Reported measurements

CdS (wurtzite, unclamped, in the basal plane) | measured | static permittivity 9.35
NH4Cl (solid) | measured | static permittivity 6.9
LiIO3 (clamped, along c) | measured | static permittivity 6
InSb (6e+15 carriers per cm³, I, 300 K) | measured | static permittivity 17.72
Sm0.5Li0.3Na0.2TiO3 (ceramic, at 10 GHz) | measured | static permittivity 75
TiO2 (at 100 MHz, in the basal plane, 293 K) | measured | static permittivity 86
LiH3(SeO3)2 (epsilon22 component, 298 K) | measured | static permittivity 12.9
Pb(Zn0.3333Nb0.6667)0.92Ti0.08O3 ([001]C-poled, clamped (constant strain), along c) | measured | static permittivity 984
Al2O3 (film, grown by atomic layer epitaxy) | measured | static permittivity 8
InAs (zincblende) | measured | static permittivity 14.5
ZnO (P63mc, film, wurtzite) | measured | static permittivity 9.2
La2Ti2O7 | measured | static permittivity 58
AlAs (300 K) | measured | static permittivity 10.1
Al2O3 (film) | measured | static permittivity 7.9
SrZrO3 (perovskite, at microwave frequency) | measured | static permittivity 30
Ba6Ti2Nb8O30 (tetragonal tungsten bronze, at 10 kHz, along a, 298 K) | measured | static permittivity 193
BaSO4 (barite, at about 100 MHz, along c) | measured | static permittivity 7.7
NaCl (cubic, at 1 MHz, 298 K) | measured | static permittivity 5.62
Al2O3 (sapphire, in the basal plane) | measured | static permittivity 9.3
Ta2O5 (film, 18.6 nm PECVD film on Si) | measured | static permittivity 24
Sr0.5Ba0.5Nb2O6 (along polar axis, well below Curie temperature, along c) | measured | static permittivity 400
(Pb0.94Sr0.06)(Ti0.47Zr0.53)O3 (ceramic, poled, perpendicular to poling axis, constant strain (clamped)) | measured | static permittivity 730
La0.63Zr0.37O2 (film, at 1 kHz, annealed film) | measured | static permittivity 10.5
Mg2SiO4 (forsterite) | measured | static permittivity 6.5
BaTiO3 (at 1 kHz, depends on field strength) | measured | static permittivity 1200
AlAs (F-43m, zincblende, 300 K) | measured | static permittivity 10.9
Ca(Yb0.5Nb0.5)O3 (ceramic, perovskite, microwave frequency) | measured | static permittivity 30
Na0.7Bi0.1NbO3 (ceramic) | measured | static permittivity 1675
Bi6Zn2Ta4O21 (ceramic, L-BZT, low-temperature β, monoclinic zirconolite type, microwave frequency) | measured | static permittivity 66.3
Y0.3Hf0.85O2.15 (cubic, yttria-stabilized hafnia, 15 mol% Y2O3) | measured | static permittivity 22
Sr0.61Ba0.39Nb2O6 (tungsten bronze, along c, 298 K) | measured | static permittivity 880
Ca5Nb2TiO12 (Pnma, ceramic, orthorhombic complex perovskite, at microwave frequency) | measured | static permittivity 48